Measured properties

NbSe2 | lab-measured | unit cell a = 3.45 Å, c = 12.54 Å